Experimental results

- Er(OH)3: density (measured) 6.15 g/cm³
- BeO (theoretical (fully dense)): density (measured) 3.02 g/cm³
- Be (listed as specific gravity): density (measured) 1.848 g/cm³
- NaBSi2O6(H2O) (searlesite): density (measured) 2.45 g/cm³
- Gd2Pb3Sn3S12 (orthorhombic, calculated from X-ray cell): density (measured) 6.091 g/cm³
- SrSO4 (celestite, given as specific gravity): density (measured) 3.9 g/cm³
- MgTiO3 (rhombohedral): density (measured) 3.84 g/cm³
- HgCl (I4/mmm, calomel, calculated from X-ray cell): density (measured) 7.23 g/cm³
- CaMg0.97Fe0.03(CO3)2 (R-3, dolomite, natural sample, specific gravity): density (measured) 2.87 g/cm³
- Y3Al5O12 (cubic, synthetic): density (measured) 4.55 g/cm³
- Dy (P63/mmc, hcp, calculated from cell dimensions): density (measured) 8.562 g/cm³
- CaB2(SiO4)2 (danburite, mineral specific gravity): density (measured) 3 g/cm³
- ZnO (zincite, specific gravity of natural mineral): density (measured) 5.7 g/cm³
- Ba7Sn3S13 (orthorhombic, calculated from lattice parameters): density (measured) 4.336 g/cm³
- BaY2F8 (C2/m, monoclinic): density (measured) 4.97 g/cm³
- Pu (δ', tetragonal): density (measured) 16.03 g/cm³